According to lab measurements, PrCoAl4 (LaCoAl4 type) has a unit cell of a = 4.05 Å, b = 7.59 Å, c = 6.99 Å. According to lab measurements, Ho3Ru4Ge13 (Pm-3n, Pr3Rh4Sn13 type) has a unit cell of a = 8.948 Å. According to lab measurements, Cu2BaSnSe4 (orthorhombic) has a unit cell of a = 11.101 Å. In the laboratory, La1.5Ba1.5Cu2O5.85 (powder, Sr3Ti2O7-derived, tetragonal) shows a unit cell of a = 3.878 Å, c = 20.865 Å. In the laboratory, CsTa2O5F (Fd-3m, powder, pyrochlore-related, 298 K) shows a unit cell of a = 10.51 Å. In the laboratory, TiC (Fm-3m, B1) shows a unit cell of a = 4.33 Å. In the laboratory, HgS (cinnabar) shows a unit cell of a = 4.145 Å, c = 9.496 Å. According to lab measurements, YBa2Cu3O6.9 has a unit cell of a = 3.82 Å, b = 3.885 Å, c = 11.683 Å. According to lab measurements, Al5C3N (hexagonal) has a unit cell of a = 3.287 Å, c = 21.634 Å. In the laboratory, Cu3N (Pm-3m, D0_9) shows a unit cell of a = 3.81 Å. In the laboratory, Sr0.5Nd0.5CoO3 (powder, pseudocubic perovskite, doubled pseudocubic cell, nominal oxygen content) shows a unit cell of a = 7.607 Å. In the laboratory, Cd (P63/mmc, hcp, along a) shows a unit cell of a = 2.979 Å. In the laboratory, Y (Im-3m, β, bcc (A2), high-temperature phase, stable above 1752 K) shows a unit cell of a = 4.11 Å. In the laboratory, Al(UO2)2(PO4)2(OH)(H2O)8 (threadgoldite, monoclinic) shows a unit cell of a = 20.168 Å. According to lab measurements, YFe2B2 (I4/mmm, ThCr2Si2 type, 298 K) has a unit cell of a = 3.546 Å. In the laboratory, LiCrO2 (R-3m, hexagonal) shows a unit cell of a = 2.896 Å, c = 14.34 Å. In the laboratory, GdMnO3 (orthorhombic) shows a unit cell of b = 5.853 Å. In the laboratory, Ce4NiS7 (tetragonal K2NiF4 type) shows a unit cell of a = 4.04 Å. According to lab measurements, PrPt2 has a unit cell of a = 7.709 Å. In the laboratory, CdBr2 (R-3m, CdCl2 type) shows a unit cell of c = 18.67 Å. In the laboratory, LiNbO3 (R3c, stoichiometric composition, 298 K) shows a unit cell of a = 5.147 Å, c = 13.856 Å. In the laboratory, Ta4O (orthorhombic, cell doubled along a) shows a unit cell of a = 7.22 Å. According to lab measurements, Fe3(SO4)4(H2O)14 (römerite, triclinic cell) has a unit cell of a = 6.317 Å, b = 6.453 Å, c = 15.318 Å. According to lab measurements, Ga0.52Al0.48PO4 (291 K) has a unit cell of a = 4.916 Å, c = 11 Å.